When SiC (P63mc, 4H, 298 K) is measured, the heat capacity is 27.6 J/(mol K).
Researchers measured ZrO2 (baddeleyite, 298 K) and found that its heat capacity is 56.1 J/(mol K).
Researchers measured Zn (hexagonal) and found that its heat capacity is 25 J/(mol K).
When In (face-centred tetragonal, 293 K) is measured, the heat capacity is 27.4 J/(mol K).
Researchers measured NaF (fcc, 298 K) and found that its heat capacity is 46.9 J/(mol K).
When Zn(NO3)2(H2O)6 is measured, the heat capacity is 400 J/(mol K).
When CdSiO3 (298 K) is measured, the heat capacity is 88.2 J/(mol K).
Researchers measured Be3Al2Si6O18 (beryl, mean over range, 288 to 372 K) and found that its heat capacity is 445.1 J/(mol K).